Measured properties

formula, source, diffusion prefactor D0 [cm²/s]
"PbTe (tracer, Te-rich crystals, for Te, 833 to 993 K)", measured, 2.4e-06
"Ti (α, chemical diffusion, for Mo, 873 to 1073 K)", measured, 3.5e-05
"Fe (Fm-3m, γ, fcc, interstitial, for N)", measured, 0.91
"PbSe (polycrystal, 1e+20 carriers per cm³, volume diffusion, hot-pressed, p-type, doped with 0.5 mol% Na2Se, for Sb)", measured, 16
"Si (effective value for enhanced diffusion below 750 C, for O)", measured, 2.16e-06
"U (Im-3m, γ, for Cr)", measured, 0.0055
"TaC (for C, 2373 to 2923 K)", measured, 1.38
"Cu (for Ge, 923 to 1288 K)", measured, 0.397
"Zr (β, for N, 1173 to 1873 K)", measured, 0.015
"Zn0.995Cu0.005 (for Zn, in the basal plane)", measured, 3.5
"Si (for P, 1300 to 1600 K)", measured, 20
Ge (for Li), measured, 0.002
"CaF2 (for Ca, 1260 to 1519 K)", measured, 5400
W (for O), measured, 0.00013
"Fe0.97Sb0.03 (chemical interdiffusion, for Sb, 1053 to 1223 K)", measured, 93
"Al (0.03 at% Be, for Be, 773 to 908 K)", measured, 550
"Al (fcc, for Mg)", measured, 0.149
"Ta (for H, 133 to 250 K)", measured, 2.8e-06
"Fe0.971Si0.029 (polycrystal, for Fe, 1240 to 1689 K)", measured, 0.44
"Fe0.87Cr0.13 (polycrystal, for Cr, 1073 to 1673 K)", measured, 0.64
"Ag0.72Cd0.28 (for Ag, 778 to 1013 K)", measured, 0.156
"Pb (for Pd, 470 to 590 K)", measured, 0.0034
"GaAs (for Se, 700 to 1250 K)", measured, 3000
"ZrN0.86 (Fm-3m, polycrystal, rock-salt, for N, 2673 to 3023 K)", measured, 790000
"InSb (for Au, 413 to 783 K)", measured, 0.0007
"Cr0.378Ni0.622 (polycrystal, for Cr, 1223 to 1633 K)", measured, 0.2
"Ag0.9948Pb0.0052 (polycrystal, for Pb, 973 to 1073 K)", measured, 0.38
"AlSb (F-43m, zinc blende, for Cu, 423 to 773 K)", measured, 0.0035
"Si (for Fe, 1273 to 1473 K)", measured, 0.0062
"Fe2O3 (hematite, in oxygen, for Fe, 1273 to 1490 K)", measured, 400000
"Ni (deuterium, for H, 673 to 1273 K)", measured, 0.00527
"Ti (polycrystal, β, high-energy term of two-exponential fit, for P, 1218 to 1873 K)", measured, 5